Experimental results

| composition | Curie-Weiss temperature [K], measured |
|---|---|
| PrNi2B2C | -22 |
| NdAlO3 (Curie-Weiss fit 80-300 K) | -45 |
| CoCl2(H2O)2 (along a) | -29 |
| ZnMn2Se4 (Fd-3m, spinel) | -560 |
| EuRu4P12 (Im-3, filled skutterudite, Curie-Weiss fit above 50 K, along [100]) | 20 |
| Eu0.85Gd0.15Se (polycrystal) | 46 |
| Cs2NaTbCl6 (fit 25-75 K) | -7.5 |
| CePdSb (hexagonal, Curie-Weiss fit above 50 K) | 10 |